formula, source, heat capacity [J/(mol K)]
"U3O7 (β, 298.15 K)", lab-measured, 215.5
"CuP2 (P21/c, 298.15 K)", lab-measured, 71.1
Cu, lab-measured, 24.1
YPO4 (298 K), lab-measured, 103.81